Laboratory data

formula, source, unit cell
"Ca15(PO4)9IO (apatite superstructure, superstructure cell, tripled c)", lab-measured, "a = 9.567 Å, c = 20.754 Å"
"GdCo2 (as prepared, not degassed, possible hydrogen contamination)", lab-measured, a = 7.264 Å
K2Sn2S5 (monoclinic), lab-measured, b = 7.808 Å
Ba2FeReO6 (cubic double perovskite), lab-measured, a = 8.05 Å
Cd10(SeO3)8Br4(HBr)(H2O) (orthorhombic), lab-measured, "a = 10.882 Å, b = 16.275 Å, c = 18.728 Å"
"Fe2Nb (P63/mmc, C14, 298 K)", lab-measured, "a = 4.831 Å, c = 7.882 Å"
"TiC (Fm-3m, fcc (rock-salt))", lab-measured, a = 4.325 Å
"Sc2Be17 (R-3m, Th2Zn17 type)", lab-measured, "a = 7.61 Å, c = 11.25 Å"
Ni2SiO4 (olivine), lab-measured, "a = 4.726 Å, b = 10.118 Å, c = 5.913 Å"
AcOBr (tetragonal), lab-measured, "a = 4.27 Å, c = 7.4 Å"
LiCo0.5Mn0.5O2 (LiFeO2 structure), lab-measured, a = 4.15 Å
Ga2GeSnS6 (orthorhombic), lab-measured, "a = 45.366 Å, b = 7.229 Å, c = 11.607 Å"